{"formula": "ZnSe (n-type, with Au)", "source": "measured", "Schottky barrier for electrons [eV]": 1.34}